Reported measurements

formula	defect level above the valence band (measured) [meV]
GaAs (acceptor, As site, optical binding energy, for Ge)	40.4
Ge (acceptor, ground-state ionization energy, for Al)	11.14
SiC (R3m, 15R, acceptor, second hexagonal site, for Al)	206
In0.53Ga0.47As (acceptor, doping concentration 7e15 cm-3, for Cd)	23.4
GaP (acceptor, thermal, extrapolated to zero donor concentration, for C)	57.5
ZnO (film, 1.3e+18 carriers per cm³, acceptor, Sb-related, activation energy, p-type Sb-doped, 298-448 K, for Sb)	135
Ge (lower of two levels, for Cr)	70
Ge (substitutional acceptor, -/2- transition, enthalpy from free-energy analysis, for Cu)	333